By experiment, one obtains for Sn (sublimation enthalpy to atoms at 298 K, 298 K) a cohesive energy of 302 kJ/mol.